Experiment gives Ru(NH3)5Cl3 (orthorhombic) a unit cell of a = 13.48 Å, b = 10.55 Å, c = 6.79 Å. Experiment gives Ni2PSn (T5, Ni2PSn type) a unit cell of c = 5.098 Å. Experiments find that MgCrO4(H2O)7 (NiSO4.7H2O type) has a unit cell of a = 11.89 Å, b = 12.01 Å, c = 6.89 Å. Experiments find that Ag3SbS3 (pyrargyrite) has a unit cell of a = 11.06 Å, c = 8.73 Å. Experiment gives MgHg (Pm-3m, CsCl type) a unit cell of a = 3.44 Å. Experiments find that CaNH (Fm-3m, NaCl type, structure type probable) has a unit cell of a = 5.16 Å. Experiment gives Fe7S8 (hexagonal) a unit cell of a = 6.867 Å, c = 17.062 Å. Experiment gives W25O73 (long-term heating in vacuo) a unit cell of a = 11.93 Å, b = 3.82 Å, c = 59.72 Å. Experiment gives Ga2Se3 (F-43m, zincblende, defect structure) a unit cell of a = 5.441 Å. Experiment gives SiO2 (P41212, α-cristobalite) a unit cell of a = 4.973 Å, c = 6.924 Å. Experiments find that Sr6Ca4(PO4)6F2 (P63, apatite) has a unit cell of a = 9.63 Å, c = 7.22 Å. Experiments find that Cr0.49Mn0.30S (hexagonal Cr1-xS type) has a unit cell of a = 3.45 Å, c = 5.76 Å. Experiment gives Sr2DySbO6 (tetragonal) a unit cell of a = 8.248 Å, c = 8.224 Å. Experiment gives Cr0.88S (hexagonal Cr1-xS type) a unit cell of a = 3.47 Å, c = 5.77 Å. Experiment gives Al2O3 (χ, hexagonal) a unit cell of c = 8.64 Å. Experiment gives TeBr4 (monoclinic) a unit cell of a = 17.9 Å, b = 10.89 Å, c = 15.93 Å.